Values from experiment

LiYb(WO4)2 (P2/c, X-ray density) by measurement -> density 7.89 g/cm³
Pt(NH3)2Cl4 (C2/m, cis) by measurement -> density 3.51 g/cm³
BaEr2Se4 (Pnma, CaFe2O4 type) by measurement -> density 6.58 g/cm³
ZnS (F-43m, zincblende, natural, 0.42 wt% Fe) by measurement -> density 4.098 g/cm³
MgO (printed as specific gravity) by measurement -> density 3.57 g/cm³
KNO3 (approximate, 293 K) by measurement -> density 2.11 g/cm³
Cu2CdSnS4 (tetragonal, calculated from X-ray cell) by measurement -> density 4.77 g/cm³
NaAlO2 (R-3m, α-NaFeO2 type, high-pressure form, synthesised at 110 kbar and 900 C) by measurement -> density 3.61 g/cm³
KNO3 (specific gravity) by measurement -> density 2.1 g/cm³
NaBaB5O9 (P21/c, calculated from X-ray cell) by measurement -> density 3.232 g/cm³
Ca2Mg(AsO4)2(H2O)2 (P-1, talmessite, calculated from unit cell) by measurement -> density 3.483 g/cm³
Bi2Te3 (tetradymite) by measurement -> density 7.7 g/cm³
Au (fibre or wire) by measurement -> density 19.3 g/cm³
H2O (ice IX, 110 K) by measurement -> density 1.16 g/cm³
W (given as relative density) by measurement -> density 19.2 g/cm³
Cu8Bi12S22 (C2/m, hodrushite, calculated from X-ray cell) by measurement -> density 6.451 g/cm³
SrB6 by measurement -> density 3.42 g/cm³
ZrO2 (ceramic, tetragonal, yttria-stabilised (Y-TZP)) by measurement -> density 6.1 g/cm³
WC (powder) by measurement -> density 15.65 g/cm³
PbS (galena) by measurement -> density 7.45 g/cm³
AsS (realgar, natural mineral, specific gravity) by measurement -> density 3.56 g/cm³
K by measurement -> density 0.858 g/cm³
CaSO4 (Cmcm, anhydrite, specific gravity) by measurement -> density 2.9 g/cm³
Na2Mg3Fe2Si8O22(OH)2 (C2/m, magnesioriebeckite, calculated from X-ray cell) by measurement -> density 3.075 g/cm³
Bi0.85Tb0.15FeO3 (ceramic, X-ray density, nominal composition, minor impurity phases present) by measurement -> density 8.29 g/cm³
K2Sb(AsO4)O2 (Pnma) by measurement -> density 3.76 g/cm³
Ca6Si3O11(OH)2 (P-1, dellaite, calculated from X-ray cell) by measurement -> density 2.97 g/cm³
Sb2S3 (Pnma, stibnite) by measurement -> density 4.5 g/cm³
CaO (theoretical (fully dense)) by measurement -> density 3.35 g/cm³
Dy (P63/mmc, hcp, 298 K) by measurement -> density 8.531 g/cm³
Y(OH)3 (P63/m, hexagonal) by measurement -> density 3.81 g/cm³
MgAl2O4 (spinel) by measurement -> density 3.58 g/cm³